Experimental results

compound & method & bulk modulus [GPa] \\
\hline
InSb (F-43m, zincblende) & experiment & 46 \\
Ar (Fm-3m, fcc, low temperature) & experiment & 2.67 \\
TiO2 (P42/mnm, powder, rutile, isothermal, K' assumed 4) & experiment & 203 \\
H2 (solid, isothermal, Vinet fit to 5.4-26.5 GPa data, 4 K) & experiment & 0.172 \\
InP (F-43m, zincblende, from measured elastic constants, 300 K) & experiment & 71.1 \\
Mn3Mn2Si3O12 (garnet (blythite), isothermal) & experiment & 151.6 \\
CaCO3 (R-3c, calcite) & experiment & 77 \\
Zn (isothermal) & experiment & 59.8 \\
PbZrO3 & experiment & 102 \\
Cr2Ge2Te6 (R-3, Birch-Murnaghan fit with pressure derivative 4, 298 K) & experiment & 48 \\
Fe3O4 (Fd-3m, magnetite, spinel type, isothermal, K' fixed at 4) & experiment & 186 \\
Er (298 K) & experiment & 45 \\